- Cd2VPO7: unit cell (measured) a = 4.712 Å, b = 10.791 Å, c = 5.62 Å
- Dy2Fe3Si5 (P4/mnc): unit cell (measured) c = 5.492 Å